SiO2 (amorphous, film, sol-gel film photoirradiated at 40 mW/cm2 and 100 C, not fully dense) by measurement -> refractive index 1.43
K2Ca23Si12O48 (at 589 nm, orthorhombic, greatest principal value) by measurement -> refractive index 1.703
ZnS (transparent region) by measurement -> refractive index 2.5
CsIn(SO4)2(H2O)12 (at 431 nm, alum, relative to air, 290 to 295 K) by measurement -> refractive index 1.4756
CuSO4(H2O)5 (at 589 nm, chalcanthite, triclinic, middle principal value) by measurement -> refractive index 1.5368
Si3N4 (amorphous, film, LPCVD, 4-8 at.% H) by measurement -> refractive index 2.01
NaAl11O17 (P63/mmc, at 589 nm, β-alumina, in the basal plane) by measurement -> refractive index 1.676
HIO3 (at 633 nm, α) by measurement -> refractive index 1.98
BaTiO3 (tetragonal perovskite (4mm), in the basal plane) by measurement -> refractive index 2.484
KH2PO4 (at 589 nm, tetragonal, in the basal plane, 298 K) by measurement -> refractive index 1.51
KAlSi3O8 (at 589 nm, microcline, triclinic, greatest principal value) by measurement -> refractive index 1.527
Ca2Nb2O7 (P21, middle principal value) by measurement -> refractive index 2.16
Ca5(SiO4)2SO4 (Pnma, ternesite, natural mineral, middle principal value) by measurement -> refractive index 1.637
(NH4)AlSi3O8 (at 589 nm, buddingtonite, greatest principal value) by measurement -> refractive index 1.534
CaAl2Si2O8 (at 589 nm, anorthite, single value for birefringent crystal) by measurement -> refractive index 1.58
Na2.16Ca1.84Al4.38Si7.62O24.46Cl0.54 (at 600 nm, scapolite, natural mineral, along c) by measurement -> refractive index 1.5464
SbI3 (at 671 nm, hexagonal, in the basal plane) by measurement -> refractive index 2.78
Tl3AsSe3 (at 3390 nm, light polarised perpendicular to [100]) by measurement -> refractive index 3.15
(NaSiAlO4)4(H2O) (at 589 nm, orthorhombic, greatest principal value) by measurement -> refractive index 1.548
NiSO4(H2O)7 (at 589 nm, morenosite, greatest principal value) by measurement -> refractive index 1.492
C (diamond, CVD disc, millimetre waves near 170 GHz, 298 K) by measurement -> refractive index 2.381
Ca2ZnSi2O7 (at 589 nm, hardystonite, along c) by measurement -> refractive index 1.6624
AgGaSe2 (at 1600 nm, along c) by measurement -> refractive index 2.6224
ThB2O5 (at 589 nm, middle principal value) by measurement -> refractive index 1.75
InP (film, at 500 nm, evaporated layer) by measurement -> refractive index 3.5
MgF2 (film, representative value for 1-8 um) by measurement -> refractive index 1.35
KHCO3 (at 589 nm, monoclinic, anisotropic crystal, 298 K) by measurement -> refractive index 1.482
GaP (at 600 nm, cubic -43m) by measurement -> refractive index 3.315
CsSO3F (at 589 nm, in the basal plane) by measurement -> refractive index 1.4755
GaN (P63mc, wurtzite, at the band edge) by measurement -> refractive index 2.7
SiO2 (at 589 nm, low quartz (α-quartz), in the basal plane) by measurement -> refractive index 1.5442
TiO2 (P42/mnm, at 450 nm, rutile, in the basal plane) by measurement -> refractive index 2.82